Experiments find that ZnS has a microindentation hardness of 230 kgf/mm².

Experiments find that HfN (cubic) has a microindentation hardness of 1640 kgf/mm².